Reported measurements

C (Fd-3m, polycrystal, diamond, binder-free nano-polycrystalline, highest value reached) | measured | Knoop hardness 140 GPa
MoB | measured | Knoop hardness 23 GPa
LaB6 ((111) face, load 5 N, melt-grown, 298 K) | measured | Knoop hardness 15 GPa
C (Fd-3m, (110) face, diamond, type II, 1 kg load, along [110], 298 K) | measured | Knoop hardness 92 GPa